Reported measurements

## Al2O3 (ceramic, 2.5 kgf load, >99% Al2O3)
Measured results
Vickers hardness: 1450 kgf/mm²

## ZrW2 (Fd-3m, Cu2Mg type, HV10)
Measured results
Vickers hardness: 704 kgf/mm²

## K6BAl4Si6O20(OH)4Cl (P-421c, kalborsite, average of range 733-897)
Measured results
Vickers hardness: 838 kgf/mm²

## SiO2 (amorphous, vitreous silica)
Measured results
Vickers hardness: 650 kgf/mm²

## Ti5Si3
Measured results
Vickers hardness: 1030 kgf/mm²

## Sn (film, electrodeposited coating, typical value)
Measured results
Vickers hardness: 5 kgf/mm²

## ThO2 (fcc)
Measured results
Vickers hardness: 950 kgf/mm²

## Pt (film, aqueous alkaline electroplated, as deposited)
Measured results
Vickers hardness: 120 kgf/mm²

## Pd (film, electrodeposited from tetraamino nitrite bath, 6 to 17 g load)
Measured results
Vickers hardness: 300 kgf/mm²

## VC
Measured results
Vickers hardness: 2600 kgf/mm²

## Gd (hcp, 10 kg load)
Measured results
Vickers hardness: 42 kgf/mm²

## BN (F-43m, zincblende, 293 K)
Measured results
Vickers hardness: 4000 kgf/mm²